Task: give the experimental result for Mg(NO3)2(H2O)6.
Answer: heat of fusion 41 kJ/mol